Researchers measured TiB2 (ceramic, hot hardness, 473 K) and found that its not stated hardness is 15 GPa.